Values from experiment

[experimental] Cu(NH3)4SO4(H2O) (for Cu-N): bond length = 2.031 Å
[experimental] Pb3O4 (tetragonal, Pb(IV)-O, mean in octahedron, for Pb-O): bond length = 2.14 Å
[experimental] Si (Si-III (gamma), cubic, metastable, after pressure release; 1 of 4 neighbours, for Si-Si): bond length = 2.306 Å
[experimental] Ca (Im-3m, γ (bcc), phase stable above 1010 K, for Ca-Ca): bond length = 3.88 Å
[experimental] Na2O (Fm-3m, anti-fluorite, for Na-O): bond length = 2.408 Å
[experimental] CeC2 (for C-C): bond length = 1.283 Å
[experimental] Sr2PdO3 (Immm, powder, shortest Sr-O distance, uncertainty 0.13 A, for Sr-O): bond length = 2.44 Å
[experimental] Mo (Im-3m, bcc, for Mo-Mo, 298 K): bond length = 2.725 Å
[experimental] YB6 (Pm-3m, CaB6 type, for B-B): bond length = 1.69 Å
[experimental] KPtCl3(NH3)(H2O) (Cmc21, Cl(1) site, for Pt-Cl): bond length = 2.317 Å
[experimental] Mn (γ, tetragonally distorted fcc cell, for Mn-Mn): bond length = 2.587 Å
[experimental] PdO (P42/mmc, PtS type, for Pd-O): bond length = 2.01 Å